Reported measurements

- SiC (F-43m, β): Vickers hardness (measured) 26 GPa
- Si3N4 (ceramic, hot-pressed): Vickers hardness (measured) 16 GPa
- LaB6 (polycrystal, load 0.98 N): Vickers hardness (measured) 31.9 GPa
- Ta (673 K): Vickers hardness (measured) 0.82 GPa
- TiC (ceramic): Vickers hardness (measured) 30 GPa
- NaCl (Fm-3m, NaCl structure): Vickers hardness (measured) 0.21 GPa
- SiC (ceramic, α, micro-hardness): Vickers hardness (measured) 30 GPa
- Ta4AlC3 (polycrystal, 413 MAX phase, 50 N load, 10 um grains): Vickers hardness (measured) 5.1 GPa
- Ce0.12Zr0.88O2 (ceramic, tetragonal, hot isostatically pressed 12Ce-TZP): Vickers hardness (measured) 9.2 GPa
- Zr2O(PO4)2 (ceramic, β, about 96% dense): Vickers hardness (measured) 5.9 GPa
- BN (F-43m, cubic (c-BN)): Vickers hardness (measured) 75 GPa
- SiC (ceramic, hot pressed with 1.65 wt% Al, mixed 4H/6H/15R, 1 kgf load): Vickers hardness (measured) 22.1 GPa
- Rh45Ta55 (amorphous): Vickers hardness (measured) 8.9 GPa
- SiC (ceramic, pressureless sintered, over 95% dense, 298 K): Vickers hardness (measured) 26 GPa
- SiC (ceramic, 1.65 wt% Al additive, hot pressed 2100 C, mixed polytypes): Vickers hardness (measured) 22.1 GPa
- Ta (arc-melted ingot, as cast, 1473 K): Vickers hardness (measured) 0.2 GPa